Laboratory data

Measurements on Fe (α, 4.5-7.1 at% Si, for Si, 1368 to 1620 K) yield an activation energy of diffusion of 2.0815 eV. Measurements on PbS (stoichiometric, n = p, for S, 773 to 1023 K) yield an activation energy of diffusion of 1.38 eV. By experiment, one obtains for ZnTe (for Te, 948 to 1023 K) an activation energy of diffusion of 3.8 eV. Measurements on Ni64In36 (P63/mmc, B8_2, for Ni, in the basal plane) yield an activation energy of diffusion of 2.31 eV. Measurements on Cu0.69Zn0.31 (α, for Cu) yield an activation energy of diffusion of 1.817 eV. Measurements on Th (Fm-3m, α, fcc, for C, 1273 to 1473 K) yield an activation energy of diffusion of 1.6478 eV. Measurements on GaSb (for Sb, 953 to 973 K) yield an activation energy of diffusion of 3.45 eV. By experiment, one obtains for NaCl (for Na, 858 to 968 K) an activation energy of diffusion of 1.78 eV. By experiment, one obtains for BaF2 (interstitial component, for F, 298 to 1200 K) an activation energy of diffusion of 0.77 eV. By experiment, one obtains for Hg0.7Cd0.3Te (for Cu, 473 to 773 K) an activation energy of diffusion of 0.28 eV. By experiment, one obtains for Ta (for H, 273 to 433 K) an activation energy of diffusion of 0.1518 eV. By experiment, one obtains for CdTe (for Ag, 473 to 753 K) an activation energy of diffusion of 0.65 eV. By experiment, one obtains for Na4Al3Si3O12Cl (sodalite, for Na, 853 to 948 K) an activation energy of diffusion of 1.843 eV. Measurements on GaAs (for Cr, 1023 to 1273 K) yield an activation energy of diffusion of 0.83 eV. By experiment, one obtains for Si (amorphous, film, undoped a-Si:H, 10 at.% H, deuterium tracer, for H) an activation energy of diffusion of 1.53 eV. By experiment, one obtains for Ni (for C, 423 to 1273 K) an activation energy of diffusion of 1.5091 eV.